Laboratory data

| composition | diffusion prefactor D0 [cm²/s], experimental |
|---|---|
| Co0.8Ni0.2 (polycrystal, ferromagnetic region, for Co, 1118 to 1321 K) | 6 |
| Mg (hcp, self-diffusion, for Mg) | 1.3 |
| Pb0.965Sn0.035 (for Pb) | 0.0022 |
| Cu (polycrystal, for Rh, 1023 to 1348 K) | 3.3 |
| Hf (α (hcp), self-diffusion, second of two listed values, pairs with 3.62 eV, for Hf) | 0.28 |
| Fe (γ, for S, 1473 to 1623 K) | 2.4 |
| Au (initial alloy 9 at% Ag, for Ag, 1123 to 1273 K) | 0.029 |
| Co (polycrystal, paramagnetic region, for Ni, 1465 to 1570 K) | 0.1 |
| PbTe (1e+17 carriers per cm³, p-type, for Pb) | 2.9e-05 |
| Ti0.846Fe0.154 (Im-3m, bcc, 17.5 wt% Fe, for Fe, 1119 to 1372 K) | 52 |
| LiH (deuteride ion, one-dimensional semi-infinite model, for D, 672 to 823 K) | 0.004 |
| Pb (for Sn, 513 to 598 K) | 0.41 |
| Ag2Te (α, for Ag, 428 to 678 K) | 3.8e-05 |
| Ni (for Te, 1135 to 1553 K) | 2.6 |
| Ag2SO4 (α, for Ag, 703 to 873 K) | 2.5 |
| Ti (polycrystal, β, second term (A2) of two-exponential fit, for Nb, 1273 to 1923 K) | 0.005 |